Experimental results

Cu by measurement -> Young's modulus 130 GPa
C (graphite, along a) by measurement -> Young's modulus 1010 GPa
CaF2 (powder, isotropic compact, extrapolated from high pressure to full density) by measurement -> Young's modulus 118 GPa
Si (derived from measured elastic constants, along [100], 298 K) by measurement -> Young's modulus 131 GPa
Tb (α, 298 K) by measurement -> Young's modulus 56 GPa
Ti0.66Nb0.34 (annealed 24 h at 900 C, water quenched, 298 K) by measurement -> Young's modulus 75 GPa
Au (291 K) by measurement -> Young's modulus 79 GPa
ZrC (face-centered cubic) by measurement -> Young's modulus 412 GPa
Cu (polycrystal, soft, typical commercial metal) by measurement -> Young's modulus 110 GPa
KBr (polycrystal, 97% dense) by measurement -> Young's modulus 20 GPa
Al (pure aluminum) by measurement -> Young's modulus 70 GPa
Cu (film, 20 nm thick film, from FEM inverse analysis) by measurement -> Young's modulus 129 GPa
NbC by measurement -> Young's modulus 510 GPa
Al2O3 (R-3c, sapphire, along 45 deg from c) by measurement -> Young's modulus 352 GPa
Co (hcp) by measurement -> Young's modulus 200 GPa
Al2O3 (α) by measurement -> Young's modulus 360 GPa
Cu (polycrystal, nanocrystalline, 26 nm grains, ball-milled, fully dense) by measurement -> Young's modulus 107 GPa
Fe (minor C, Si, Mn, 0.27% Ni impurities, 298 K) by measurement -> Young's modulus 215 GPa
Sn (I41/amd, β (white tin), 293 K) by measurement -> Young's modulus 50 GPa
SiC (ceramic, α, sintered, Hexoloy) by measurement -> Young's modulus 466 GPa
Cu (commercial purity) by measurement -> Young's modulus 115 GPa
PbMg0.3Nb0.6Ti0.1O3 (ceramic, zero electric field, before field softening, 298 K) by measurement -> Young's modulus 120 GPa
Al2O3 (ceramic, typical alumina ceramic, specific gravity 3.7) by measurement -> Young's modulus 310 GPa
HfC0.97 (preferred value) by measurement -> Young's modulus 462 GPa